Values from experiment

Measurements on Na6Sn2Se7 (monoclinic) yield a monoclinic angle β of 105 °. Measurements on Cu3(OH)2(CO3)2 (azurite, 298 K) yield a monoclinic angle β of 92 °. Measurements on Nd(OH)2NO3 yield a monoclinic angle β of 98 °. Measurements on Na3MgCO3PO4 (bradleyite) yield a monoclinic angle β of 90 °. Measurements on Fe4Mn77Si19 (K-phase) yield a monoclinic angle β of 91 °. Measurements on Sr(NH2BH3)2 (monoclinic) yield a monoclinic angle β of 94 °. Measurements on FeSO4(H2O)4 (powder, rozenite) yield a monoclinic angle β of 90 °. By experiment, one obtains for YCa4O(BO3)3 a monoclinic angle β of 101 °.